CuNb₂O₆ has a band gap of around 1.9 eV.

For Nb₄N₃, the band gap is zero.